Experimental results

[experimental] InAs0.2Sb0.8 (melt-grown and zone refined): unit cell = a = 6.41 Å
[experimental] GdBa2SbO6 (Fm-3m): unit cell = a = 8.488 Å
[experimental] S(SCN)2: unit cell = a = 10.12 Å, b = 12.83 Å, c = 4.34 Å
[experimental] TlAsS2 (monoclinic): unit cell = a = 6.11 Å, b = 11.33 Å, c = 12.27 Å